composition, source, Néel temperature [K]
"FeTiO3 (R-3, ilmenite)", measured, 57
UAs, measured, 128